compound & method & Young's modulus [GPa] \\
\hline
Mg0.06Hf0.06Al0.88N (film, 298 K) & experiment & 305 \\
Si (along [100], 298 K) & experiment & 129 \\
SiO2 (along c) & experiment & 97.2 \\
Pu (polycrystal, α, cast metal, 298 K) & experiment & 99 \\
Bi12GeO20 & experiment & 82 \\
Mo (fibre) & experiment & 290 \\
SiC (ceramic, indicative value, varies with processing and porosity) & experiment & 410 \\
B4C (discontinuous fibre, tensile, along fibre axis) & experiment & 483 \\
MoSi2 (ceramic, 1533 K) & experiment & 280 \\
Sn & experiment & 54.3 \\
Ta2O5 (amorphous, film) & experiment & 140 \\
Y2O3 & experiment & 169 \\
Cu (along [111]) & experiment & 192.07 \\
Ni (polycrystal, tensile modulus) & experiment & 207 \\
Al2O3 (ceramic, 99% alumina, typical grade, 298 K) & experiment & 400 \\
Al (140 K) & experiment & 75.8 \\